Measured properties

[experimental] Li2SO4: density = 2221 kg/m³
[experimental] Pu (at STP): density = 19840 kg/m³
[experimental] K2CrO4 (298 K): density = 2730 kg/m³
[experimental] UO2 (theoretical density, 298 K): density = 10960 kg/m³
[experimental] GaAs (4 K): density = 5317 kg/m³
[experimental] Ge (cubic m3m): density = 5322 kg/m³
[experimental] Sb (polycrystal, 800 K): density = 6569 kg/m³
[experimental] NH4NO3 (P-421m, G0_9 tetragonal, phase stable 84.2 to 125.2 C): density = 1600 kg/m³
[experimental] Cu0.581Ni0.419 (constantan, nominal 60Cu-40Ni by weight, 293 K): density = 8920 kg/m³
[experimental] Zn (hcp, 298 K): density = 7134 kg/m³
[experimental] H2O (ice, 253.15 K): density = 919.6 kg/m³
[experimental] Fe: density = 7806 kg/m³